formula, source, thermal conductivity [W/(m K)]
"Hf (α, 323 K)", measured, 22.31
"NaBr (Fm-3m, NaCl structure, 298 K)", measured, 2.5